Values from experiment

- HgIn2Se4 (tetragonal, from X-ray lattice parameters): density (lab-measured) 6.331 g/cm³
- Co2O3 (hexagonal): density (lab-measured) 5.18 g/cm³
- K11Cu32Sn12S48(H2O)4 (cubic, calculated from X-ray cell): density (lab-measured) 3.104 g/cm³
- Rh (printed as specific gravity): density (lab-measured) 12.4 g/cm³
- Ca2(UO2)(CO3)3(H2O)11 (Pba2, liebigite): density (lab-measured) 2.41 g/cm³
- (BCl2N3)3 (monoclinic, X-ray density from lattice parameters): density (lab-measured) 1.84 g/cm³
- CH (amorphous, film, diamondlike carbon, a-C:H, H/C 1.0, dual ion beam CH4): density (lab-measured) 1.8 g/cm³
- Mn4Be3(SiO4)3S (helvine, calculated from X-ray cell): density (lab-measured) 3.25 g/cm³